{"formula": "CrSi (298 K)", "source": "measured", "heat capacity [cal/(mol K)]": 11}